Measured properties

Experiments find that Fe2SiO4 (olivine, 297 K) has a unit cell of a = 4.821 Å, b = 10.478 Å, c = 6.089 Å.